Reported measurements

Experiments find that CdTe (at 1030 nm) has a refractive index of 2.849. Experiments find that Ca(PO3)2 (at 589 nm, least principal value) has a refractive index of 1.587.